[experimental] RbGe (cubic): unit cell = a = 13.19 Å
[experimental] PbZr0.52Ti0.48O3 (tetragonal, 325 K): unit cell = c = 4.139 Å
[experimental] Zn2FeS3 (cubic): unit cell = a = 5.415 Å
[experimental] SiO2 (silicalite, monoclinic, unique angle is alpha, 90.64 deg): unit cell = a = 20.17 Å, b = 19.93 Å, c = 13.42 Å
[experimental] V3O5 (monoclinic): unit cell = a = 9.991 Å, b = 5.033 Å, c = 9.845 Å
[experimental] SnSb2Te4 (trigonal): unit cell = a = 4.298 Å, c = 41.57 Å
[experimental] K2Pd3SnS6 (powder, hexagonal): unit cell = a = 7.09 Å, c = 13.02 Å
[experimental] Ca5(PO4)3(OH) (hydroxylapatite): unit cell = a = 9.418 Å, c = 6.88 Å
[experimental] TmMo6Se8 (R-3, rhombohedral, hexagonal axes): unit cell = a = 9.41 Å, c = 11.71 Å
[experimental] TiCu (P4/nmm, polycrystal, γ, B11 type, crystallised from amorphous TiCu): unit cell = a = 3.12 Å, c = 5.95 Å
[experimental] Cr2N (hexagonal): unit cell = a = 4.796 Å, c = 4.47 Å
[experimental] Al0.9998Sn0.0002 (Fm-3m, A1 (fcc), solid solubility limit): unit cell = a = 4.05 Å
[experimental] Na4(AlSiO4)3Cl (P-43n, sodalite (S6_2)): unit cell = a = 8.89 Å
[experimental] Bi2Sr2CuO6 (orthorhombic): unit cell = a = 5.36 Å, b = 5.37 Å, c = 24.62 Å
[experimental] Al2CO (P63mc, wurtzite, somewhat disordered structure): unit cell = a = 3.17 Å, c = 5.06 Å
[experimental] Zr (P6/mmm, ω): unit cell = a = 5.039 Å, c = 3.136 Å
[experimental] LiRh2O4 (Fd-3m, spinel): unit cell = a = 8.46 Å
[experimental] LuBO3 (P63/mmc, vaterite): unit cell = a = 3.73 Å, c = 8.71 Å
[experimental] Mn0.33NbS2 (P6322): unit cell = a = 5.782 Å, c = 12.629 Å
[experimental] FeCr2O4 (Fd-3m, chromite): unit cell = a = 8.381 Å
[experimental] Ca2.50Na0.84K0.06Al6.11Si11.94O36(H2O)16.98 (levyne): unit cell = a = 13.376 Å, c = 22.728 Å
[experimental] PbTi(S2O7)3: unit cell = a = 7.023 Å, b = 12.732 Å, c = 17.956 Å
[experimental] Ba2Cu(PO3)6: unit cell = a = 21.382 Å, b = 7.286 Å, c = 9.52 Å
[experimental] LaRhP (I41md): unit cell = a = 4.185 Å